Reported measurements

composition & method & longitudinal speed of sound [km/s] \\
\hline
ZnS (298 K) & experiment & 5.22 \\
GaP (along [111], 300 K) & experiment & 6.648 \\
Mg2SiO4 (isotropic average, from elastic constants, 700 K) & experiment & 8.38 \\
Mn2SiO4 (isotropic average, from elastic constants, 300 K) & experiment & 6.99 \\
Nb (298 K) & experiment & 5.1 \\
Pd77.5Ni6Si16.5 (amorphous, 298 K) & experiment & 4.52 \\
GaAs & experiment & 5.24 \\
NaCl (isotropic medium value, 298 K) & experiment & 4.46 \\
Bi12GeO20 (along [100], 298 K) & experiment & 3.65 \\
Pb5(GeO4)(VO4)2 (along z) & experiment & 3.45 \\
SrTiO3 (along [111], 293 K) & experiment & 8.141 \\
FeAl2O4 (Fd-3m, spinel, Hill average from single-crystal constants, 298 K) & experiment & 8.677 \\
MgAl2O4 (Fd-3m, spinel, Hill average from single-crystal elastic constants, 298 K) & experiment & 9.76 \\
Mg2SiO4 (298 K) & experiment & 8.58 \\
Ge (along [100], 293 K) & experiment & 4.92 \\
NaBi(MoO4)2 (I41/a, scheelite type, along [110]) & experiment & 4.546 \\
CaCO3 (R-3c, calcite, Hill average from measured single-crystal stiffnesses, 298 K) & experiment & 6.647 \\
In2Te3 & experiment & 2.56 \\
AgCl (along [110], 293 K) & experiment & 3.13 \\
B4C (ceramic, hot pressed, 0.8% voids) & experiment & 13.78 \\
Ge & experiment & 4.92 \\
Mg2SiO4 (Pnma, polycrystal, α (olivine), 298 K) & experiment & 8.546 \\
NaBi(MoO4)2 (scheelite type, along [110]) & experiment & 4.546 \\
AlAs (approximate, derived from GaAs/AlAs superlattice line frequencies with elastic model, along growth axis) & experiment & 5.7 \\
Al2O3 (R-3c, sapphire, 298 K) & experiment & 11.21 \\
CaGeO3 (polycrystal, cubic, sample density 4.87 g/cm3) & experiment & 8.15 \\
SiO2 (quartz, thickness mode, X-cut plate, along a) & experiment & 5.72 \\
Mg1.8Fe0.2SiO4 (olivine, isotropic average, from elastic constants, 600 K) & experiment & 8.19 \\
MgAl7O11.5 (Fd-3m, spinel, along [110]) & experiment & 10.3 \\
V2O3 (R-3c, α-Al2O3 type (trigonal), Hill average, 273 K) & experiment & 7.517 \\
Ag (plate (bulk) velocity) & experiment & 3.6 \\
CaSO4 (anhydrite) & experiment & 6.01 \\